Experimental results

LiZn9 (distorted hcp, Zn-like) by measurement -> unit cell a = 2.78 Å, c = 4.39 Å